What is the bandgap of Nb2Be17? It has none, as it is a metal. What is the bandgap of GeNb2? It has none, as it is a metal.